Measured properties

- Co2Al9 (298 K): formation enthalpy (measured) -79.2 kcal/mol
- CaCl2(CaO)3(H2O)3 (298 K): formation enthalpy (measured) -910.6 kcal/mol
- TiO2 (I41/amd, anatase): formation enthalpy (measured) -223 kcal/mol
- PbCO3 (crystalline): formation enthalpy (measured) -166.7 kcal/mol